Values from experiment

Task: give the experimental result for LuFe11Ti (I4/mmm, ThMn12 type).
Answer: Curie temperature 488 K

Q: What Curie temperature has been measured for Co0.8Zn0.2Fe2O4 (approximate)?
A: 695 K.

Q: What Curie temperature has been measured for La0.75Ba0.1Ag0.15MnO3?
A: 315 K.

Q: What Curie temperature has been measured for HoMo6S8?
A: 0.61 K.

Q: What Curie temperature has been measured for Co2TiSn (Fm-3m, L2_1 Heusler)?
A: 350 K.

Task: give the experimental result for Ni53Mn23.5Ga23.5 (Fm-3m, polycrystal, L21 austenite, approximate, melt-spun ribbon, low field 0.01 T).
Answer: Curie temperature 350 K

Task: give the experimental result for UGe2 (orthorhombic).
Answer: Curie temperature 54 K

Q: What Curie temperature has been measured for Gd?
A: 291 K.

Task: give the experimental result for La0.5Ca0.5MnO3 (polycrystal, orthorhombic, approximate, kink on warming; hysteretic first-order-type transition, reentrant spin-glass-like below about 40 K).
Answer: Curie temperature 215 K

Q: What Curie temperature has been measured for Ca3Fe2(Fe1.5V1.5)O12 (Ia-3d, ceramic, garnet)?
A: 493 K.

Q: What Curie temperature has been measured for FeSi0.47Ge0.53?
A: 200 K.

Q: What Curie temperature has been measured for (Fe0.80Mn0.20)75P16B6Al3 (amorphous)?
A: 340 K.